{"formula": "SmTe (Fm-3m, cubic, 4f-5d transition)", "source": "measured", "band gap [eV]": 0.63}
{"formula": "BN (F-43m, zinc blende, indirect)", "source": "measured", "band gap [eV]": 6.1}
{"formula": "BaTiO3 (polycrystal, thermal gap extrapolated to 0 K from high-temperature redox enthalpies, high-temperature equilibrium conductivity)", "source": "measured", "band gap [eV]": 3.41}
{"formula": "CuWO4 (approximate, n-type)", "source": "measured", "band gap [eV]": 2.3}
{"formula": "La0.2Sr0.8Al0.6Ta0.4O3", "source": "measured", "band gap [eV]": 4.6}
{"formula": "CdSe (300 K)", "source": "measured", "band gap [eV]": 1.72}
{"formula": "MnO (approximate, indirect B to Gamma excitation)", "source": "measured", "band gap [eV]": 4.1}
{"formula": "SrAl12O19 (magnetoplumbite, approximate)", "source": "measured", "band gap [eV]": 7.6}